Reported measurements

As measured, GaAs (fast component, bulk region, for Ag, 773 to 1433 K) is found to have a diffusion prefactor D0 of 0.0004 cm²/s.
Pr (polycrystal, α, for Cu, 926 to 1059 K) was studied experimentally, and its diffusion prefactor D0 equals 0.084 cm²/s.
Na (bcc, self-diffusion, for Na) was studied experimentally, and its diffusion prefactor D0 equals 0.004 cm²/s.
As measured, SiO2 (amorphous, film, for B) is found to have a diffusion prefactor D0 of 0.0003 cm²/s.
As measured, NaCl (single-vacancy contribution, for Na, 943 to 1043 K) is found to have a diffusion prefactor D0 of 18 cm²/s.
Pu0.4Zr0.6 (intrinsic diffusion in alloy, for Pu) was studied experimentally, and its diffusion prefactor D0 equals 0.001 cm²/s.
NiO (preliminary, approximate, for Cl) was studied experimentally, and its diffusion prefactor D0 equals 1.8e-07 cm²/s.
Mo (for Re) was studied experimentally, and its diffusion prefactor D0 equals 3.2 cm²/s.